Another example is Li2In2GeS6, with a band gap of 3.45 eV. For Eu3InP3, E_g = 0.5 eV. CeCoIn5 has no band gap: it is a metal. The band gap of InSn is 0 eV, as it is metallic. The conduction band of CsInTe2 lies around 2.16 eV above its valence band. For In2Ge2O7, E_g = 4.43 eV.